Dy(NO3)3(H2O)5 (melts in its own crystal water) | measured | melting point 89 °C
Gd3Ga5O12 (Ia-3d, garnet) | measured | melting point 1750 °C
Ag0.798Pd0.202 | measured | melting point 1070 °C
AlB12 | measured | melting point 2160 °C
Mn1.08Bi (P63/mmc, high-temperature phase, incongruent) | measured | melting point 446 °C
NiO (slightly nickel-deficient) | measured | melting point 1960 °C
CeN | measured | melting point 2480 °C
PtSi | measured | melting point 1230 °C
Na6Sr(SO4)4 | measured | melting point 965 °C
Pm | measured | melting point 1030 °C
CoSe2 (trogtalite, incongruent, approximate) | measured | melting point 960 °C
Pt0.949Ir0.051 (solidus) | measured | melting point 1780 °C
PuCl3 | measured | melting point 755 °C
NH4SO3NH2 | measured | melting point 132 °C
ZrB2 (hexagonal) | measured | melting point 3250 °C
S (γ, monoclinic) | measured | melting point 107 °C